Experiment gives Cu0.5Co0.5Fe1.95Gd0.05O4 (powder, spinel, B (octahedral) site, for Fe, 298 K) a hyperfine field of 48.71 T.
Experiments find that Fe (Fm-3m, film, γ (fcc), approximate, below Néel temperature, 1.8 nm epitaxial film on Cu(001), for Fe) has a hyperfine field of 2.4 T.
Experiment gives Gd2Fe14B (4g site, for Gd, 100 K) a hyperfine field of 27.6 T.
Experiment gives Pr2Fe14B (4e site, for Fe, 298 K) a hyperfine field of 25.7 T.
Experiment gives CaFeO3 (perovskite, Fe5+ site, charge-disproportionated state, for Fe, 4.2 K) a hyperfine field of 27.8 T.
Experiments find that Fe2O3 (α, first of two fitted components, for Fe, 298 K) has a hyperfine field of 51.8 T.
Experiment gives Tb3Fe27Cr2 (average over Fe sites, for Fe, 4.2 K) a hyperfine field of 26.8 T.
Experiments find that Lu2Fe14B (4c site, for Fe, 298 K) has a hyperfine field of 23.7 T.
Experiment gives FeOOH (δ', for Fe, 295 K) a hyperfine field of 47.2 T.
Experiment gives Eu3Fe5O12 (Ia-3d, garnet, c site, one of two inequivalent, for Eu, 4.2 K) a hyperfine field of 56.1 T.
Experiments find that Fe3O4 (magnetite, Fe site with isomer shift 0.54 mm/s, for Fe, 77 K) has a hyperfine field of 53 T.
Experiment gives CoGaFeO4 (Fd-3m, spinel, B site, mean, zero applied field, low temperature, for Fe) a hyperfine field of 53.3 T.